Q: What activation energy of diffusion has been measured for Si (mean of several measurements, above about 800 C, for Al)?
A: 3.28 eV.

Q: What activation energy of diffusion has been measured for Ni0.451Al0.549 (β, for In, 1273 to 1673 K)?
A: 0.963 eV.

Task: give the experimental result for AlSb (for Zn, 933 to 1133 K).
Answer: activation energy of diffusion 1.93 eV

Task: give the experimental result for Si (molecular H2 via interstitial sites, for H2).
Answer: activation energy of diffusion 0.78 eV

Task: give the experimental result for InSb (for Cu, 473 to 773 K).
Answer: activation energy of diffusion 1.08 eV

Task: give the experimental result for Si (for Ga).
Answer: activation energy of diffusion 3.25 eV

Task: give the experimental result for BaF2 (for F, 623 to 1213 K).
Answer: activation energy of diffusion 1.6 eV

Q: What activation energy of diffusion has been measured for Ge (for Pb, 873 to 1123 K)?
A: 3.6 eV.

Task: give the experimental result for Ta (for N, 633 to 933 K).
Answer: activation energy of diffusion 1.7259 eV

Task: give the experimental result for MoSi2 (approximate value, for Mo, along c).
Answer: activation energy of diffusion 6.2 eV

Q: What activation energy of diffusion has been measured for HClO4(H2O)5.5 (clathrate structure I, proton diffusion, approximate value, for H)?
A: 0.3 eV.

Task: give the experimental result for Nb (dilute D limit, for D).
Answer: activation energy of diffusion 0.129 eV

Task: give the experimental result for Si (for B, 1223 to 1548 K).
Answer: activation energy of diffusion 3.69 eV

Q: What activation energy of diffusion has been measured for Fe (bcc, for Fe, 1023 to 1173 K)?
A: 2.6 eV.

Task: give the experimental result for CoO (Fm-3m, NaCl type, attributed to oxygen vacancy mechanism, for O).
Answer: activation energy of diffusion 4.1 eV

Task: give the experimental result for Si (self-diffusion, for Si).
Answer: activation energy of diffusion 4.8 eV

Q: What activation energy of diffusion has been measured for HgSe (for Se)?
A: 0.76 eV.

Q: What activation energy of diffusion has been measured for CaF2 (Fm-3m, fluorite, extrinsic, Sm-doped, for F)?
A: 0.53 eV.

Q: What activation energy of diffusion has been measured for SiO2 (amorphous, for H2, 673 to 1173 K)?
A: 0.45 eV.

Q: What activation energy of diffusion has been measured for SiO2 (amorphous, first of two entries, for Au)?
A: 0.8 eV.

Task: give the experimental result for U (α, for H, 723 to 923 K).
Answer: activation energy of diffusion 0.48004 eV

Q: What activation energy of diffusion has been measured for Ni (for Ni, 1143 to 1523 K)?
A: 2.88 eV.

Task: give the experimental result for PbO (yellow, for Pb, 873 to 943 K).
Answer: activation energy of diffusion 2.78 eV

Task: give the experimental result for NaAlSi3O8 (for O, 873 to 1073 K).
Answer: activation energy of diffusion 1.61 eV